BaSi₂
Band gap: 1.3 eV

Ba₃S(GeOS₃)
Band gap: 3.63 eV